Researchers measured KMg3AlSi3O10(OH)2 (phlogopite, sample of density 2.82 g/cm3, along [110]) and found that its longitudinal speed of sound is 7.95 km/s. When SiO2 (quartz, along c) is measured, the longitudinal speed of sound is 6.319 km/s. When NaBr (along [100], 293 K) is measured, the longitudinal speed of sound is 3.48 km/s. When MnP (along b, 296 K) is measured, the longitudinal speed of sound is 7.1 km/s.